Reported measurements

formula & method & refractive index \\
\hline
Cu3(CO3)2(OH)2 (at 589 nm, middle principal value) & experiment & 1.754 \\
ZnAl2O4 (at 589 nm, 298 K) & experiment & 1.78 \\
KAl7(NO3)4Cl2(OH)16(H2O)8 (at 589 nm, sveite, middle principal value) & experiment & 1.503 \\
NaClO3 (at 361 nm, 292 K) & experiment & 1.5392 \\
CaF2 (average index) & experiment & 1.434 \\
GaAs (at 4000 nm, 298 K) & experiment & 3.304 \\
Al2Be3Si6O18 (P6/mcc, at 589 nm, beryl, light green emerald, along c) & experiment & 1.5685 \\
NiSO4(H2O)6 (at 589 nm, α, along c, 297 K) & experiment & 1.486 \\